Pm is metallic, so its bandgap is 0 eV. The bandgap of Ce3PdIn11 is 0 eV, as it is metallic. What is the bandgap of BiPdTe? It has none, as it is a metal. P3Pd7 is a metal, with no bandgap.